Experimental results

As measured, TiN (film, as-deposited arc ion plated coating, 298 K) is found to have a nanoindentation hardness of 2200 kgf/mm².